Measured properties

Task: give the experimental result for Ca10(PO4)6(OH)2 (P63/m, hydroxyapatite).
Answer: melting point 1923 K

Task: give the experimental result for MgAl2O4 (ceramic, spinel, refractory brick).
Answer: melting point 2408 K

Q: What melting point has been measured for Cu?
A: 1353 K.

Q: What melting point has been measured for SrSO4?
A: 1878 K.

Q: What melting point has been measured for MgSiO3 (enstatite)?
A: 1834 K.

Task: give the experimental result for FeB.
Answer: melting point 1923 K

Task: give the experimental result for InI (Cmcm, orthorhombic).
Answer: melting point 637 K

Task: give the experimental result for GaAs (F-43m, zinc blende, under 1 atm vapour pressure).
Answer: melting point 1511 K

Task: give the experimental result for K (bcc).
Answer: melting point 335.7 K

Task: give the experimental result for Cs.
Answer: melting point 301.7 K

Q: What melting point has been measured for MnCl2(H2O)4?
A: 331 K.

Q: What melting point has been measured for CaB6 (cubic)?
A: 2373 K.

Task: give the experimental result for Nd2Se3.
Answer: melting point 1830 K

Task: give the experimental result for La (bcc).
Answer: melting point 1193 K

Q: What melting point has been measured for CsNbCl6?
A: 796 K.

Task: give the experimental result for GaCl3.
Answer: melting point 351 K